Reported measurements

Experiments find that Sn (polycrystal, cast, 99.8% Sn) has a density of 7.3 g/cm³.
Experiments find that LiMnO2 (Pmmn, orthorhombic) has a density of 4.2 g/cm³.
Experiments find that CaWO4 (I41/a, scheelite) has a density of 6 g/cm³.
Experiment gives BaHgSnS4 (β, orthorhombic, calculated from X-ray cell) a density of 5 g/cm³.
Experiments find that HoB4 has a density of 6.9 g/cm³.
Experiments find that Pt20Pu31 (I4/mcm, directly measured, not X-ray density) has a density of 16 g/cm³.
Experiment gives Cd3P2 (tetragonal) a density of 5.6 g/cm³.
Experiment gives Cr2(SO3)3 a density of 2.2 g/cm³.